Laboratory data

Task: give the experimental result for Be2B (Fm-3m, anti-fluorite, 298 K).
Answer: unit cell a = 4.663 Å

Task: give the experimental result for (NH4)3CrF6 (J2_1 or related type).
Answer: unit cell a = 9.03 Å